Experimental results

Q: What transition pressure has been measured for H2O (ice Ih, to ice II, 238 K)?
A: 2.13 kbar.

Q: What transition pressure has been measured for CsMnCl3 (6H, to 3C perovskite, approximate, at high temperature)?
A: 25 kbar.

Task: give the experimental result for MgGeO3 (orthopyroxene, to ilmenite structure, 973 K).
Answer: transition pressure 28 kbar

Q: What transition pressure has been measured for CsFeF3 (6H, to perovskite, 973 K)?
A: 70 kbar.